Values from experiment

NiSe1.25 (298 K) | lab-measured | heat capacity 13.59 cal/(mol K)
ZrCl4 (298 K) | lab-measured | heat capacity 28.626 cal/(mol K)
MgCO3 (298 K) | lab-measured | heat capacity 18.5 cal/(mol K)
Mo (Im-3m, bcc) | lab-measured | heat capacity 5.695 cal/(mol K)
BaCl2(H2O)2 (298 K) | lab-measured | heat capacity 37.1 cal/(mol K)
Fe2(SO4)3 (298 K) | lab-measured | heat capacity 63.27 cal/(mol K)
Ge (Fd-3m, diamond, 300 K) | lab-measured | heat capacity 5.47 cal/(mol K)
V (bcc, 293 K) | lab-measured | heat capacity 5.89 cal/(mol K)